Experimental results

Q: What bond length has been measured for P (white, for P-P)?
A: 2.2 Å.

Q: What bond length has been measured for MnP4 (P-1, 6L triclinic, average, P atoms with two P neighbours, for P-P)?
A: 2.2 Å.

Q: What bond length has been measured for Ba3Cu2O4Cl2 (Pmma, Cu2 site, for Cu-O, 127 K)?
A: 2 Å.

Q: What bond length has been measured for La2CaCu2O6 (equatorial Cu-O, for Cu-O)?
A: 1.9 Å.

Task: give the experimental result for CrTe (NiAs type, for Cr-Te).
Answer: bond length 2.8 Å

Q: What bond length has been measured for Tl2Ba2CaCu2O8 (equatorial Cu-O, for Cu-O)?
A: 1.9 Å.

Q: What bond length has been measured for Mn7SiO12 (I41/acd, braunite, for Si-O)?
A: 1.6 Å.

Task: give the experimental result for NH4CrO3F (Pnma, orthorhombic, for Cr-O).
Answer: bond length 1.6 Å

Q: What bond length has been measured for MnGeO3 (Pbca, orthopyroxene (enstatite type), mean distance, for Mn-O)?
A: 2.2 Å.

Q: What bond length has been measured for BaWO4 (I41/a, scheelite, four shorter of eight Ba-O bonds, for Ba-O)?
A: 2.7 Å.

Task: give the experimental result for Li2MoO4 (P32, average; space group disputed, for Mo-O).
Answer: bond length 1.8 Å

Q: What bond length has been measured for MnOOH (short bonds of Jahn-Teller distorted octahedron, for Mn-O)?
A: 1.9 Å.

Q: What bond length has been measured for Cl2 (solid, intramolecular bond in molecular crystal, for Cl-Cl)?
A: 2 Å.

Task: give the experimental result for Y2Mo2O7 (Fd-3m, pyrochlore, longer Y-O1 pair, average structure, for Y-O, 300 K).
Answer: bond length 2.5 Å

Task: give the experimental result for N2H5BF4 (C2/c, to F(1) site, for B-F).
Answer: bond length 1.4 Å

Q: What bond length has been measured for RbMnF4 (long equatorial bond, first Mn site, for Mn-F, 9.6 K)?
A: 2.1 Å.

Task: give the experimental result for B (amorphous, for B-B).
Answer: bond length 1.8 Å

Task: give the experimental result for Gd (P63/mmc, hcp, for Gd-Gd, 293 K).
Answer: bond length 3.6 Å

Q: What bond length has been measured for NaAlSi3O8 (low albite, mean over T2m tetrahedron, Tiburon, for Si-O)?
A: 1.6 Å.

Q: What bond length has been measured for K4Mo2Cl8(H2O)2 (metal-metal bond in Mo2Cl8 ion, for Mo-Mo)?
A: 2.1 Å.

Task: give the experimental result for Li5(Li0.23Ni0.77N)3 (ordered defect variant of Li3N type, mixed Li/Ni chain site to N, for Ni-N).
Answer: bond length 1.8 Å

Task: give the experimental result for K2NaMnF6 (tetragonal distorted elpasolite, four short bonds of distorted octahedron, for Mn-F).
Answer: bond length 1.9 Å

Q: What bond length has been measured for CaWO4 (I41/a, scheelite, four longer of eight Ca-O bonds, for Ca-O)?
A: 2.5 Å.

Q: What bond length has been measured for Sn (α (gray), for Sn-Sn)?
A: 2.8 Å.